Band-gap energy
- AlN: 6.2 eV
- Zr3Al: 0 eV
- LaAlO3: 5.6 eV
- AlLa3: 0 eV